Laboratory data

Experiments find that Cu (Fm-3m, fcc, sublimation enthalpy at 298 K, 298 K) has a cohesive energy of 82 kcal/mol.
Experiments find that Sn (α (grey tin), heat of sublimation) has a cohesive energy of 72 kcal/mol.
Experiments find that Cs (enthalpy of sublimation to atoms) has a cohesive energy of 19 kcal/mol.
Experiments find that Pb (heat of sublimation to free atoms, 298 K) has a cohesive energy of 46 kcal/mol.
Experiment gives MgO (total bonding energy per mole of formula units) a cohesive energy of 239 kcal/mol.
Experiment gives ZnSe a cohesive energy of 125 kcal/mol.
Experiments find that Rb (atomization energy of the metal) has a cohesive energy of 20 kcal/mol.
Experiment gives Nb (heat of formation of gaseous atoms) a cohesive energy of 172 kcal/mol.